- HfN (298.15 K): standard entropy (measured) 48.1 J/(mol K)
- Be(OH)2 (298 K): standard entropy (measured) 45.5 J/(mol K)
- LaNi5 (298.15 K): standard entropy (measured) 213.29 J/(mol K)
- NiSO4: standard entropy (measured) 101 J/(mol K)
- Sm2O3 (monoclinic B-type, 298.15 K): standard entropy (measured) 151 J/(mol K)
- MnS2 (hauerite, 298 K): standard entropy (measured) 99.9 J/(mol K)
- Nd (298.15 K): standard entropy (measured) 71.086 J/(mol K)
- VF4 (298 K): standard entropy (measured) 121.4 J/(mol K)
- Am (298 K): standard entropy (measured) 55.4 J/(mol K)
- InN (298 K): standard entropy (measured) 44 J/(mol K)
- Ag7TlS4 (298 K): standard entropy (measured) 507.1 J/(mol K)
- Ag (298 K): standard entropy (measured) 42.69 J/(mol K)
- WO2 (monoclinic): standard entropy (measured) 50 J/(mol K)
- Zr (298 K): standard entropy (measured) 39 J/(mol K)
- K2O (298 K): standard entropy (measured) 98.3 J/(mol K)
- Al2SiO5 (Pnnm, andalusite, 298 K): standard entropy (measured) 93.22 J/(mol K)